Reported measurements

In the laboratory, La0.75Fe3CoSb12 (Im-3, skutterudite, over 95% dense, 298 K) shows a transverse speed of sound of 2.66 km/s.
According to lab measurements, MgAl5.2O8.8 (Fd-3m, spinel, displacement [001], along [110]) has a transverse speed of sound of 6.598 km/s.
According to lab measurements, Mg1.86Fe0.14SiO4 (olivine, displacement along [0-11], along [011]) has a transverse speed of sound of 4.569 km/s.
In the laboratory, BeO (P63mc, polycrystal, ZnO structure) shows a transverse speed of sound of 7.35 km/s.
In the laboratory, Na0.47Ca0.53Al1.53Si2.47O8 (plagioclase, displacement along [-101], along [101]) shows a transverse speed of sound of 3.65 km/s.
According to lab measurements, Ce0.75Fe3CoSb12 (Im-3, skutterudite, over 95% dense, 298 K) has a transverse speed of sound of 2.71 km/s.
According to lab measurements, KCl (Fm-3m, polycrystal, NaCl structure, derived from elastic constants and density, VRH average) has a transverse speed of sound of 2.178 km/s.
According to lab measurements, Al2O3 (R-3c, polycrystal, α-corundum structure, bulk density 3.974 g/cm3) has a transverse speed of sound of 6.38 km/s.
According to lab measurements, C (diamond, polarised along [1-10], along [110], 293 K) has a transverse speed of sound of 11.6 km/s.
According to lab measurements, NbO2 (tetragonal, Hill average from single-crystal constants, 298 K) has a transverse speed of sound of 4.069 km/s.
In the laboratory, MnF2 (polarised along [001], along [110], 4.2 K) shows a transverse speed of sound of 2.84 km/s.
In the laboratory, Fe2SiO4 (isotropic average, from elastic constants, 300 K) shows a transverse speed of sound of 3.4 km/s.
In the laboratory, KMg3AlSi3O10(OH)2 (phlogopite, displacement along [010]; density 2.80 g/cm3, along [001]) shows a transverse speed of sound of 1.44 km/s.
In the laboratory, BaSO4 (barite, isotropic polycrystal average) shows a transverse speed of sound of 2.27 km/s.
In the laboratory, Mg (hcp) shows a transverse speed of sound of 3.151 km/s.
In the laboratory, (Mg0.91Fe0.09)2SiO4 (Fd-3m, ringwoodite, isotropic aggregate, 298 K) shows a transverse speed of sound of 5.68 km/s.